Reported measurements

## CuCr2Se4 (Fd-3m, spinel)
Measured results
Curie temperature: 430 K

## CrTe2 (P-3m1, film, 1T, 7 monolayers thick, MBE-grown)
Measured results
Curie temperature: 300 K

## Zn0.25Fe2.75O3.75F0.25
Measured results
Curie temperature: 470 K

## Gd (hcp)
Measured results
Curie temperature: 293 K

## La0.8Sr0.2MnO3 (ceramic, approximate, oxygen content near 3)
Measured results
Curie temperature: 335 K

## GdAl2 (Fd-3m, cubic Laves, approximate)
Measured results
Curie temperature: 160 K

## La0.8Ba0.2Mn0.8Fe0.2O3
Measured results
Curie temperature: 126 K

## Co2FeGa
Measured results
Curie temperature: 1100 K